Measured properties

Q: What unit cell has been measured for AgAsMg (F-43m, AgAsMg type)?
A: a = 6.25 Å.

Task: give the experimental result for NaN3 (R-3m, β).
Answer: unit cell a = 3.65 Å, c = 15.22 Å

Q: What unit cell has been measured for TaC0.99?
A: a = 4.46 Å.

Task: give the experimental result for Ba2InSbO6 (cubic, simple perovskite subcell).
Answer: unit cell a = 4.13 Å

Q: What unit cell has been measured for Co0.75Zn0.25(OH)2 (P-3m1, C6 (CdI2 type))?
A: a = 3.16 Å, c = 4.67 Å.

Q: What unit cell has been measured for Pr2Si2O7 (powder, type G (pseudo-orthorhombic, P21/n))?
A: a = 5.41 Å, b = 8.67 Å, c = 13 Å.

Q: What unit cell has been measured for CaAl2Si6O16(H2O)4 (yugawaralite)?
A: a = 6.73 Å.

Q: What unit cell has been measured for KZn13 (powder)?
A: a = 12.36 Å.